Measured properties

MgO (for Sr) | measured | activation energy of diffusion 2.91 eV
GaAs (for Ag) | measured | activation energy of diffusion 1.5 eV
Co (for Co) | measured | activation energy of diffusion 2.9358 eV
NaCl (extrinsic range, doped with 27 ppm molar SrCl2, for Na) | measured | activation energy of diffusion 0.72 eV
Si (intrinsic Si, doubly negative vacancy component, for Si) | measured | activation energy of diffusion 5.1 eV
Si (for Ga) | measured | activation energy of diffusion 4.12 eV
InSb (for Cu, 503 to 763 K) | measured | activation energy of diffusion 0.37 eV
ScH1.98 (for H, 773 to 1053 K) | measured | activation energy of diffusion 0.79 eV
Na (Im-3m, bcc, for Na) | measured | activation energy of diffusion 0.365 eV
NaCl (heavily doped with ZnCl2, for Zn, 823 to 1053 K) | measured | activation energy of diffusion 0.51 eV
HgTe (for In, 473 to 573 K) | measured | activation energy of diffusion 0.9 eV
Si (intrinsic, neutral-vacancy component, for As) | measured | activation energy of diffusion 3.58 eV
Ta (for N, 633 to 933 K) | measured | activation energy of diffusion 1.7259 eV
SiO2 (amorphous, Cu+ drift-diffusion under +1 MV/cm field, for Cu) | measured | activation energy of diffusion 1.82 eV
Si (intrinsic Si, singly positive vacancy component, for Ga) | measured | activation energy of diffusion 3.92 eV
Si (intrinsic, single-negative-vacancy component, for Sb) | measured | activation energy of diffusion 4 eV
Si (interstitial impurity, for Na) | measured | activation energy of diffusion 0.76 eV
Ti (dilute, for Cr, 1173 to 1523 K) | measured | activation energy of diffusion 1.53 eV
Fe3O4 (for Fe) | measured | activation energy of diffusion 2.4 eV
Y (from relaxation near 220 K, for H, 220 K) | measured | activation energy of diffusion 0.57 eV
Pd (Fm-3m, fcc, for Pd) | measured | activation energy of diffusion 2.76 eV
Si (amorphous, film, hydrogenated a-Si:H, effective diffusion coefficient from diffusion-reaction analysis, two temperatures, for D, 453 to 533 K) | measured | activation energy of diffusion 1.2 eV
Bi2Te3 (for Cd, in the basal plane) | measured | activation energy of diffusion 0.48 eV
PbSe (polycrystal, 1e+20 carriers per cm³, volume diffusion, hot-pressed, p-type, doped with 0.5 mol% Na2Se, for Ni) | measured | activation energy of diffusion 1.9 eV
Ag (dilute impurity, for In) | measured | activation energy of diffusion 1.76 eV
Si (open tube, high vacuum, for Al) | measured | activation energy of diffusion 3.2 eV
GaAs (for Cr, 700 to 1250 K) | measured | activation energy of diffusion 3.4 eV
Nb (Im-3m, bcc, for N) | measured | activation energy of diffusion 1.5143 eV
GaAs (low concentration limit, average D, for Sn) | measured | activation energy of diffusion 2.7 eV
Si (amorphous, for B) | measured | activation energy of diffusion 2.8 eV
K (for K) | measured | activation energy of diffusion 0.42 eV
SiO2 (amorphous, molecular oxygen diffusion through thermal oxide, for O2) | measured | activation energy of diffusion 1.17 eV